Laboratory data

compound, source, magnetic order
"UCoGe (oP12, coexists with superconductivity)", experimental, ferromagnetic
NpSn3 (itinerant), experimental, antiferromagnetic
"NdRh4B4 (sinusoidally modulated, zero applied field)", experimental, antiferromagnetic
"Fe0.32NbS2 (P6322, stripe phase)", experimental, antiferromagnetic
"Cu0.6Zn0.4Fe2O4 (film, spinel)", experimental, ferrimagnetic
V2S3, experimental, antiferromagnetic
"RbFeCl3 (ferromagnetic chains, 120 degree structure below 1.95 K)", experimental, antiferromagnetic
RbMnF3, experimental, antiferromagnetic
Tb0.75Y0.25Co3B2, experimental, ferrimagnetic
UOTe, experimental, antiferromagnetic
"LaMnO3 (distorted perovskite, A-type, ferromagnetic ab planes)", experimental, antiferromagnetic
"Fe3Al (Fm-3m, DO3, ordered)", experimental, ferromagnetic
MnAl0.45Fe0.55F5, experimental, ferrimagnetic
U3As4, experimental, ferromagnetic
BiFeO3 (G-type with incommensurate spin cycloid), experimental, antiferromagnetic
"Fe2O3 (rhombohedral, canted, weak ferromagnetism)", experimental, antiferromagnetic